Measured properties

formula & method & density [g/cm³] \\
\hline
MgHPO4(H2O)3 (orthorhombic) & experiment & 2.1 \\
Pb2Fe(TeO6)Cl (müllerite, trigonal, calculated from X-ray cell) & experiment & 5.812 \\
Pt & experiment & 21 \\
EuF2 (Fm-3m, fluorite, 300 K) & experiment & 6.32 \\
InLaSe3 (hexagonal, directly measured density, not X-ray) & experiment & 5.78 \\
Ti (P63/mmc, hcp, 293 K) & experiment & 4.5 \\
Pb (99.90+% purity) & experiment & 11.34 \\
Na2Cr2O7 (286 K) & experiment & 2.52 \\